AuZn has no energy gap: it is a metal. How wide is the energy gap in zinc silicon diarsenide (ZnSiAs2)? It's 1.7 eV. The valence and conduction bands of trizinc diphosphide (Zn3P2) are separated by 1.5 eV. CsZnErTe3 exhibits an energy gap of 2.12 eV.